Values from experiment

Experiment gives YI3 (298 K) a heat capacity of 96 J/(mol K).
Experiment gives PbCl2 (orthorhombic, 298 K) a heat capacity of 73.17 J/(mol K).
Experiments find that MgF2 has a heat capacity of 62.55 J/(mol K).
Experiments find that ZnSe has a heat capacity of 51.4 J/(mol K).
Experiment gives C (graphite, 291 K) a heat capacity of 8.04 J/(mol K).
Experiment gives Zn (P63/mmc, hcp, 298 K) a heat capacity of 25.44 J/(mol K).
Experiment gives Si3N4 (ceramic, hot-pressed, >95% Si3N4) a heat capacity of 98 J/(mol K).
Experiment gives Tc (298 K) a heat capacity of 24.252 J/(mol K).
Experiments find that Na4V2O7 (298 K) has a heat capacity of 272.49 J/(mol K).
Experiment gives Na2CO3(H2O)10 a heat capacity of 511 J/(mol K).
Experiment gives W (bcc) a heat capacity of 26.3 J/(mol K).
Experiments find that Cu0.65Zn0.35 (273 K) has a heat capacity of 23.7 J/(mol K).